{"formula": "CuI (film, cubic, polycrystalline, SILAR-grown, UV absorption)", "source": "experimental", "optical gap [eV]": 2.97}
{"formula": "ZnO (film, Al-doped, sputtered in Ar with 1.24% O2, Tauc plot)", "source": "experimental", "optical gap [eV]": 3.12}
{"formula": "SiC (F-43m, 3C, indirect exciton energy gap, low temperature, optical absorption)", "source": "experimental", "optical gap [eV]": 2.39}
{"formula": "CdS (film, direct, chemical bath [S]/[Cd] = 2, Tauc plot)", "source": "experimental", "optical gap [eV]": 2.39}
{"formula": "GaP (from absorption threshold wavelength, 300 K)", "source": "experimental", "optical gap [eV]": 2.24}
{"formula": "NiO (approximate, O 2p to Ni 3d charge transfer)", "source": "experimental", "optical gap [eV]": 4.0}
{"formula": "As2Se3 (amorphous, film, 250 nm film, deposited with 50 Hz vibration, Tauc-Lorentz fit, spectroscopic ellipsometry)", "source": "experimental", "optical gap [eV]": 1.78}
{"formula": "Ta2O5", "source": "experimental", "optical gap [eV]": 3.81}
{"formula": "ZnO (film, wurtzite, direct, printed sol-gel films, approximate, Tauc plot)", "source": "experimental", "optical gap [eV]": 3.2}
{"formula": "CuWO4 (film, wolframite, indirect transition assumed, polycrystalline, annealed at 500 C, Tauc plot)", "source": "experimental", "optical gap [eV]": 2.25}
{"formula": "Te3Cl2 (allowed transition, optical absorption, 300 K)", "source": "experimental", "optical gap [eV]": 1.52}
{"formula": "Sb2S3 (film, chemical bath deposited, recrystallized by N2 plasma treatment)", "source": "experimental", "optical gap [eV]": 1.82}
{"formula": "GeS (direct, E parallel to a, along a, 300 K)", "source": "experimental", "optical gap [eV]": 1.65}
{"formula": "YCuOSe (powder, direct, diffuse reflection, 298 K)", "source": "experimental", "optical gap [eV]": 2.58}
{"formula": "SiC (amorphous, film, hydrogenated, stoichiometric, approximate)", "source": "experimental", "optical gap [eV]": 2.8}
{"formula": "SrCu2O2 (film, K-doped)", "source": "experimental", "optical gap [eV]": 3.3}
{"formula": "CuGaSe2 (I-42d, film, chalcopyrite)", "source": "experimental", "optical gap [eV]": 1.67}
{"formula": "As2S3 (amorphous)", "source": "experimental", "optical gap [eV]": 2.27}
{"formula": "Ge25Se75 (amorphous, film, evaporated, annealed at 250 C, Tauc plot)", "source": "experimental", "optical gap [eV]": 2.12}
{"formula": "Si (amorphous, film, a-Si:H, hydrogenated, undoped, 100 kHz glow discharge)", "source": "experimental", "optical gap [eV]": 1.74}
{"formula": "In2O3 (film, Sn-doped, grown by CVD)", "source": "experimental", "optical gap [eV]": 3.9}
{"formula": "GaP (indirect, optical absorption edge, 300 K)", "source": "experimental", "optical gap [eV]": 2.24}
{"formula": "CuInSe2 (film, spray deposited)", "source": "experimental", "optical gap [eV]": 1.05}
{"formula": "CaCu3Ti4O12 (film)", "source": "experimental", "optical gap [eV]": 2.88}
{"formula": "SiC (3C, indirect, exciton energy gap, optical absorption, 4.2 K)", "source": "experimental", "optical gap [eV]": 2.39}
{"formula": "MoO3 (powder, α, orthorhombic, approximate, UV-Vis diffuse reflectance, 298 K)", "source": "experimental", "optical gap [eV]": 3.1}
{"formula": "Sb2O3 (Fd-3m, powder, cubic, direct allowed Tauc plot, UV-vis absorption, 298 K)", "source": "experimental", "optical gap [eV]": 4.19}
{"formula": "ZnO (film, doped with 2% Al)", "source": "experimental", "optical gap [eV]": 3.33}
{"formula": "BaSr2TeO6 (powder, doped with Dy3+, x = 0.10, diffuse reflectance Tauc plot)", "source": "experimental", "optical gap [eV]": 5.11}
{"formula": "Ag2Ga2SiSe6 (200 K)", "source": "experimental", "optical gap [eV]": 2.05}
{"formula": "Cu2ZnSiS4 (unpolarized, absorption, 300 K)", "source": "experimental", "optical gap [eV]": 3.25}
{"formula": "K0.46Bi0.46Ba0.08TiO3 (ceramic, direct-gap Tauc plot, UV-visible Tauc plot)", "source": "experimental", "optical gap [eV]": 3.05}